Measured properties

compound, source, heat capacity [J/(mol K)]
"TiO2 (rutile, 273 K)", experimental, 55.8
"Al2O3 (sapphire, 298 K)", experimental, 77
Pb (293 to 373 K), experimental, 25.9
"Ni (at about 50 C, 323 K)", experimental, 27
TaBe12 (303.15 K), experimental, 224
Mg3Si4O10(OH)2 (298.15 K), experimental, 321.7
"Mn (α, 293 K)", experimental, 26.2
Tl2CS3 (298 K), experimental, 136.5
V2O3 (298.15 K), experimental, 104.95
"Si (amorphous, 276 to 323 K)", experimental, 21
RbClO3 (298 K), experimental, 103
Fe (standard conditions), experimental, 25.9
"Cr (Im-3m, bcc)", experimental, 23
Ni (298 K), experimental, 25.96
Ca (298 K), experimental, 24.98
"BaSO4 (barite, 273 K)", experimental, 105
"Zn (labelled c_v in source, 293 K)", experimental, 25.2
"S (monoclinic, 298 K)", experimental, 23.22
"Se (amorphous, glass, 0.2 wt% Te impurity, 299.1 K)", experimental, 25.64
"Ag (mean over 0 to 100 C, 273 to 373 K)", experimental, 25.3
"SrCO3 (strontianite, 298 K)", experimental, 81.59
Tc (298 K), experimental, 24.27
Sn (298.15 K), experimental, 26.83
"Sn (mean over 0-100 C, 273 to 373 K)", experimental, 26.8